| formula | elastic constant C13 [GPa], measured |
|---|---|
| Al2O3 (R-3c, 300 K) | 110.9 |
| CaCO3 (calcite) | 51.2 |
| Hg (rhombohedral, adiabatic, 83 K) | 30.3 |
| In (adiabatic, 298 K) | 41.5 |
| U (α, 293 K) | 22 |
| ZnS (hexagonal, 298 K) | 45.54 |
| ZnS (P63mc, wurtzite, 298 K) | 42 |
| La3Ga5.5Ta0.5O14 (langatate) | 103.36 |
| Zn | 48.2 |
| Co (hexagonal, 298 K) | 111 |
| CaMoO4 (tetragonal) | 44.6 |
| Dy (P63/mmc, α, hcp, 300 K) | 22.1 |